The band gap is 3.2 eV for Cu2MgSiS4 and 2.29 eV for ZnIn2S4 (hexagonal).